{"formula": "ZnS (for Se, 1343 K)", "source": "experimental", "diffusion coefficient [cm²/s]": 5e-13}
{"formula": "InP (film, delta-doped layers, annealed during growth, for Si, 873 K)", "source": "experimental", "diffusion coefficient [cm²/s]": 1.4e-14}
{"formula": "GaAs (film, intrinsic and low-doped regime, doping-independent constant term fitted to data, for Ga, 1173 K)", "source": "experimental", "diffusion coefficient [cm²/s]": 1.5e-17}
{"formula": "Au0.75Pd0.25 (partial (intrinsic) coefficient in chemical gradient, for Pd, 1313 K)", "source": "experimental", "diffusion coefficient [cm²/s]": 4.17e-10}